As measured, Li8Zn2Ge3 (trigonal R3c, shorter of two non-equivalent bonds, for Zn-Ge) is found to have a bond length of 2.537 Å.